| compound | hole mobility [m²/(V s)], lab-measured |
|---|---|
| Bi0.92Sb0.08 (3.2e+17 carriers per cm³, cyclotron mobility, magnetic field along x2, p-type, 0.01% Sn, 77 K) | 8 |
| InAs (pure, 300 K) | 0.046 |
| Ge (Fd-3m, diamond, 293 K) | 0.23 |
| PbTe (3.6e+18 carriers per cm³, p-type, Ag-doped, Hall, 77 K) | 1.4 |
| As2Se3 (lightly doped) | 0.0045 |
| GaAs (corrected for carrier velocity spread, 300 K) | 0.048 |
| Te (trigonal, 298 K) | 0.057 |
| GaAs (p-type, high purity, approximate maximum versus temperature, 20 K) | 3 |